Experiment gives TeO2 (P41212, paratellurite, unclamped, along a) a static permittivity of 23.

Experiment gives VO2 (monoclinic, semiconducting phase, below the metal-semiconductor transition, along a) a static permittivity of 26.

Experiments find that CaTiO3 (film, at 2.3 GHz) has a static permittivity of 155.

Experiments find that SiO2 has a static permittivity of 3.8.